## LaSc3(BO3)4 (at 1062 nm, Nd-doped)
Experimental results
refractive index: 1.82

## Ca5(PO4)3OH (at 589 nm, along c)
Experimental results
refractive index: 1.644

## Mg0.3Fe0.7SiO3 (at 589 nm, clinopyroxene (clinoenstatite-clinoferrosilite series), least principal value)
Experimental results
refractive index: 1.725

## ThO2 (Fm-3m, fluorite)
Experimental results
refractive index: 2.15

## LiNbO3
Experimental results
refractive index: 2.31

## ZnO (at 633 nm, hexagonal, in the basal plane)
Experimental results
refractive index: 1.99

## Li0.61Si2.37Al0.60Fe0.02P0.01O6 (at 589 nm, virgilite, in the basal plane)
Experimental results
refractive index: 1.52

## AlFe(SO4)3(H2O)9 (at 589 nm, greatest principal value)
Experimental results
refractive index: 1.56

## ZrSiO4 (zircon, single value for birefringent gem)
Experimental results
refractive index: 1.9

## Co(NO3)2(H2O)6 (C2/c, at 589 nm, greatest principal value)
Experimental results
refractive index: 1.547

## Na8K2(SO4)5 (at 589 nm, aphthitalite, in the basal plane)
Experimental results
refractive index: 1.485

## Pb5(AsO4)3Cl (at 589 nm, mimetite, along c, 298 K)
Experimental results
refractive index: 2.118